| formula | hole mobility [cm²/(V s)], experimental |
|---|---|
| ZnGeP2 (I-42d, 5e+10 carriers per cm³, p-type, 300 K) | 20 |
| Sb2Te3 (R-3m, film, 8.5e+19 carriers per cm³, p-type, nanocrystalline film, Hall, 298 K) | 33.6 |